- B6P (R-3m, boron carbide type, indirect, E perpendicular to c, optical absorption, 300 K): band gap (experimental) 3.3 eV
- GaP: band gap (experimental) 2.39 eV